Values from experiment

formula	unit cell (experimental)
Ni2InSbO6 (ilmenite type)	a = 5.217 Å
(NH4)2PoBr6 (face-centered cubic)	a = 10.82 Å
Mn2Ru0.48Ga (film, L2_1, cubic, out-of-plane parameter, film on MgO (001))	a = 6.003 Å
Gd5.25Hf1.75O11.375 (hexagonal)	a = 9.928 Å, c = 18.273 Å
NbN (δ')	a = 2.97 Å, c = 5.55 Å
Be2BO3(OH) (hambergite)	a = 9.73 Å, b = 12.18 Å, c = 4.42 Å
RbHSeO4 (III, 298.78 K)	a = 19.359 Å, b = 4.619 Å, c = 7.571 Å
MgFe1.36Cr0.64O4 (ceramic)	a = 8.38 Å
H2O (Fd-3m, ice Ic, at atmospheric pressure, 100 K)	a = 6.35 Å
Ag2Se (powder, β, orthorhombic, as milled, with 7 mol% Ag present)	a = 4.335 Å, b = 7.067 Å, c = 7.772 Å
MnYb2S4 (Fd-3m, spinel)	a = 10.949 Å
Co2Sc (Fd-3m, C15 Cu2Mg type)	a = 6.921 Å